According to lab measurements, ZnSe (interface Fermi level relative to valence-band maximum, with Au) has a Schottky barrier for holes of 1.34 eV.
In the laboratory, Si (p-type Si, polycrystalline hexagonal silicide, with GdSi2) shows a Schottky barrier for holes of 0.71 eV.
In the laboratory, SiC (P63mc, (0001) face, 4H, p-type, contact annealed at 300 C, with Au) shows a Schottky barrier for holes of 1.56 eV.
According to lab measurements, Si (with Au) has a Schottky barrier for holes of 0.3 eV.
In the laboratory, SiC (P63mc, 4H, p-type, before anneal, with Ti) shows a Schottky barrier for holes of 2.07 eV.
In the laboratory, GaAs (p-type, with Pt, 300 K) shows a Schottky barrier for holes of 0.48 eV.
According to lab measurements, Si (p-type Si, with W) has a Schottky barrier for holes of 0.45 eV.
In the laboratory, CuInSe2 (with Mo) shows a Schottky barrier for holes of 0.8 eV.
According to lab measurements, Si (with Al, 300 K) has a Schottky barrier for holes of 0.58 eV.
According to lab measurements, CdTe (with Ti) has a Schottky barrier for holes of 1.15 eV.
In the laboratory, Si (low-doped p-type, with CoSi2) shows a Schottky barrier for holes of 0.42 eV.
According to lab measurements, Si ((111) face, p-type, polycrystalline NiSi2, with NiSi2) has a Schottky barrier for holes of 0.45 eV.